Experimental results

- H0.16WO3 (tetragonal): unit cell (measured) a = 5.228 Å, c = 3.881 Å
- NaCaB5O9(H2O)8 (ulexite): unit cell (measured) a = 8.73 Å, b = 12.75 Å, c = 6.7 Å
- Nd2(SO4)3: unit cell (measured) a = 21.72 Å, b = 6.904 Å, c = 6.673 Å
- ZnTm2S4 (olivine type, along c): unit cell (measured) c = 6.263 Å
- Cd3As2 (P42/nmc, Zn3P2 type): unit cell (measured) a = 8.95 Å, c = 12.7 Å
- (NH4)2SeS2O6 (monoclinic): unit cell (measured) a = 6.74 Å, b = 8.98 Å, c = 14 Å
- Na8Hg3 (β, monoclinic, distorted Li3Bi): unit cell (measured) a = 7.676 Å, b = 7.676 Å, c = 7.676 Å
- Cu(UO2)2(PO4)2(H2O)8 (P4/n, metatorbernite, Z = 2 cell): unit cell (measured) a = 6.969 Å, c = 17.306 Å
- Pu2O2Se (P-3m1, La2O3 type): unit cell (measured) a = 3.96 Å, c = 6.98 Å
- Pu (Im-3m, ε, bcc, 763 K): unit cell (measured) a = 3.631 Å
- CuInSe2 (I-42d, chalcopyrite): unit cell (measured) a = 5.77 Å
- CaAl3(PO4)(SO4)(OH)6 (R-3m, woodhouseite): unit cell (measured) a = 6.993 Å, c = 16.386 Å
- MnO (Fm-3m, NaCl type, 298 K): unit cell (measured) a = 4.43 Å
- K3Ir(NO2)6: unit cell (measured) a = 10.6 Å
- BiFeO3 (film, rhombohedral perovskite, sol-gel film annealed at 500 C): unit cell (measured) a = 5.576 Å
- YBa2Cu3O7 (orthorhombic): unit cell (measured) a = 3.821 Å, b = 3.885 Å, c = 11.676 Å
- Cl (solid, 113 K): unit cell (measured) a = 6.24 Å, b = 8.26 Å, c = 4.48 Å
- Hg2I2 (I4/mmm, calomel type (D3_1)): unit cell (measured) a = 4.92 Å, c = 11.61 Å
- Dy4Si2O7N2: unit cell (measured) a = 7.6 Å, b = 10.49 Å, c = 10.81 Å
- Ce3Pd20Si6 (polycrystal): unit cell (measured) a = 12.28 Å
- Ba4Mn2Si2Te9 (orthorhombic): unit cell (measured) a = 13.469 Å, b = 8.722 Å, c = 10.003 Å
- Ho2S3 (δ): unit cell (measured) b = 4.002 Å
- (NH4)Fe3(SO4)2(OH)6 (ammoniojarosite, synthetic): unit cell (measured) a = 7.328 Å
- PrPt0.9Ga3.1 (I4/mmm, BaAl4 type): unit cell (measured) a = 4.296 Å, c = 10.527 Å